Reported measurements

By experiment, one obtains for Hf5Si3 a melting point of 2300 °C.

By experiment, one obtains for SnI2 a melting point of 330 °C.